VC (50 gf load) by measurement -> microindentation hardness 2800 kgf/mm²
Nb2C (hexagonal) by measurement -> microindentation hardness 2123 kgf/mm²
Al2O3 (R-3c, ceramic, corundum, sintered, density 3.8-3.9 g/cm3) by measurement -> microindentation hardness 2800 kgf/mm²
Mo2C (orthorhombic) by measurement -> microindentation hardness 1500 kgf/mm²
NbN (Fm-3m, NaCl type) by measurement -> microindentation hardness 1400 kgf/mm²
BN (F-43m, zincblende) by measurement -> microindentation hardness 3200 kgf/mm²
Zn (polycrystal, phase grains in two-phase Nb-Zn alloy, 20-50 g load, 298 K) by measurement -> microindentation hardness 67 kgf/mm²
CuI by measurement -> microindentation hardness 19 kgf/mm²
Ti5Ge3 by measurement -> microindentation hardness 1300 kgf/mm²
MoSi2 (I4/mmm, ceramic, C11b, 100 g load, hot-pressed) by measurement -> microindentation hardness 1290 kgf/mm²
ZrC0.70 (load 50 g) by measurement -> microindentation hardness 2080 kgf/mm²
KBr by measurement -> microindentation hardness 10 kgf/mm²
Nb0.6Ir0.4 by measurement -> microindentation hardness 975 kgf/mm²
TaC0.73 (load 50 g) by measurement -> microindentation hardness 2170 kgf/mm²
AgInSe2 (I-42d, polycrystal, chalcopyrite) by measurement -> microindentation hardness 230 kgf/mm²
Se (amorphous, 298 K) by measurement -> microindentation hardness 29 kgf/mm²
TiB2 by measurement -> microindentation hardness 3370 kgf/mm²
BaB2O4 ((100) face, approximate, as-grown face) by measurement -> microindentation hardness 750 kgf/mm²
HfN (load 100 g) by measurement -> microindentation hardness 1600 kgf/mm²
Ni2B by measurement -> microindentation hardness 1430 kgf/mm²
AgSbS2 (miargyrite, natural mineral, mean value) by measurement -> microindentation hardness 110 kgf/mm²
B4C (30 g load) by measurement -> microindentation hardness 4950 kgf/mm²
Fe (film, deposited at 550 °C, 298 K) by measurement -> microindentation hardness 90 kgf/mm²
UAl4 by measurement -> microindentation hardness 340 kgf/mm²